Values from experiment

[experimental] MgAlPO5: formation enthalpy = -2405 kJ/mol
[experimental] PaCl5 (298 K): formation enthalpy = -1144.7 kJ/mol
[experimental] Pb2SiO4 (298 K): formation enthalpy = -1369 kJ/mol
[experimental] Ce2(SO4)3(H2O)5 (298 K): formation enthalpy = -5471 kJ/mol
[experimental] TaB2 (hexagonal): formation enthalpy = -209.3 kJ/mol
[experimental] As4O6 (octahedral, 298 K): formation enthalpy = -1314 kJ/mol
[experimental] NaPO3 (298 K): formation enthalpy = -1208 kJ/mol
[experimental] TeO2: formation enthalpy = -324.8 kJ/mol
[experimental] LiH (Fm-3m, rock salt, 298 K): formation enthalpy = -90 kJ/mol
[experimental] K2PdBr4: formation enthalpy = -908.8 kJ/mol
[experimental] UO2.33 (cubic, 298 K): formation enthalpy = -1142 kJ/mol
[experimental] NH4SCN (298.15 K): formation enthalpy = -78.66 kJ/mol